Al2O3 (approximate, ceramic) | experimental | Poisson's ratio 0.26